Ni by measurement -> pressure derivative of the bulk modulus 4
SiO2 (P42/mnm, powder, stishovite (rutile type), isothermal, data to 53.2 GPa) by measurement -> pressure derivative of the bulk modulus 4.29
CaO (lime, isothermal) by measurement -> pressure derivative of the bulk modulus 3.9
Ni (isothermal) by measurement -> pressure derivative of the bulk modulus 5.2